compound, source, activation energy of diffusion [eV]
"Fe (α, for C)", lab-measured, 0.87
"K (low-temperature limit, for K)", lab-measured, 0.38
"Bi2Te3 (for Cu, along c)", lab-measured, 0.8
Al (for Cu), lab-measured, 1.4
"Ni (for D, 723 to 1273 K)", lab-measured, 0.4
"Si (amorphous, film, hydrogen-implanted a-Si, for H)", lab-measured, 2
"NaCl (anion diffusion via vacancy pairs only, from fit to tracer diffusion data, for Cl)", lab-measured, 2.6
"GaAs (low concentration limit, 8.5e-3 atm As, for Mn)", lab-measured, 2.5
"Ge (for B, 973 to 1173 K)", lab-measured, 4.5
"GaAs (F-43m, zincblende, for Mg)", lab-measured, 2.7
"W (for H, 1100 to 2400 K)", lab-measured, 0.39
"Sn (for Au, along a)", lab-measured, 0.77